When Mn3ZnC (perovskite) is measured, the unit cell is a = 3.92 Å.
Researchers measured La0.9Ca0.1MnO3 (powder, orthorhombic perovskite) and found that its unit cell is a = 5.508 Å, b = 7.747 Å, c = 5.484 Å.
Researchers measured NbN0.95 (hexagonal) and found that its unit cell is a = 2.968 Å.
Researchers measured PrV2Al20 (Fd-3m, CeCr2Al20 type) and found that its unit cell is a = 14.58 Å.
When Cr(HP2O7)(NH3)3(H2O)(H2O)2 (mer isomer) is measured, the unit cell is a = 7.825 Å, b = 10.107 Å, c = 15.322 Å.
When TeFe2O6 (P42/mnm, trirutile) is measured, the unit cell is a = 4.601 Å, c = 9.087 Å.
Researchers measured TiAs (P63/mmc, NiAs type) and found that its unit cell is a = 3.64 Å, c = 6.15 Å.
Researchers measured NH4F (P63mc, wurtzite, 298 K) and found that its unit cell is a = 4.439 Å, c = 7.165 Å.